Reported measurements

Mn0.9Fe0.1Si (P213, B20, helimagnetic ordering temperature) by measurement -> Néel temperature 6.8 K
Er (P63/mmc, hcp, sinusoidal antiferromagnet, conical ferromagnetic at lower temperature) by measurement -> Néel temperature 80 K
MnO (bulk) by measurement -> Néel temperature 122 K
Dy3Al5O12 (Ia-3d, powder, garnet, from maximum of d(chi T)/dT) by measurement -> Néel temperature 2.55 K
VCl2 (P-3m1, CdI2 type) by measurement -> Néel temperature 36 K
UPt3 (weak magnetism) by measurement -> Néel temperature 5 K
Fe0.20Mn0.40Al0.40 (polycrystal, disordered bcc, specific heat singularity; quenched from 1000 C) by measurement -> Néel temperature 209 K
FeF3 (hexagonal tungsten bronze, approximate) by measurement -> Néel temperature 97 K
La0.5Ca0.45Ag0.05MnO3 (Pnma, powder, orthorhombic perovskite, approximate, ferromagnetic to antiferromagnetic transition on cooling, in 0.05 T) by measurement -> Néel temperature 150 K
Er2PdSi3 (P6/mmm, AlB2-derived hexagonal) by measurement -> Néel temperature 7 K
MnO (Fm-3m, powder, rock-salt, approximate, from magnetic (111) line intensity) by measurement -> Néel temperature 120 K
Ni3B7O13I (boracite) by measurement -> Néel temperature 120 K
LiFeAs2O7 (C2, powder, approximate; incommensurate spiral order) by measurement -> Néel temperature 35 K
LaVO3 (Pnma, orthorhombic perovskite) by measurement -> Néel temperature 145 K
CuSeO4(H2O)5 by measurement -> Néel temperature 0.046 K
TlFeCl4 by measurement -> Néel temperature 11.2 K